[experimental] Fe (polycrystal, soft, 293 K): shear modulus = 81 GPa
[experimental] W (approximate value): shear modulus = 150 GPa
[experimental] SiO2 (quartz): shear modulus = 45 GPa
[experimental] Mg (P63/mmc, hcp): shear modulus = 16 GPa